Experiments find that Sm2O3 (from susceptibility at T, not Curie-Weiss fit, for Sm, 375 K) has an effective paramagnetic moment of 1.77 μB.

Experiments find that K5V3F14 (fit over 60-190 K, for V) has an effective paramagnetic moment of 2.77 μB.